By experiment, one obtains for CuO a work function of 5.3 eV.

By experiment, one obtains for Sr (polycrystal) a work function of 2.6 eV.

By experiment, one obtains for W ((310) face) a work function of 4.3 eV.

Measurements on Er (polycrystal) yield a work function of 3 eV.

Measurements on Sn (mean of literature values) yield a work function of 4.4 eV.

Measurements on Ca24Al28O64 (amorphous, film, C12A7 electride, approximate value) yield a work function of 3 eV.

Measurements on Ba (film, film on Ta) yield a work function of 2.7 eV.

By experiment, one obtains for Yb2O3 (apparent, from Richardson plot) a work function of 2.8 eV.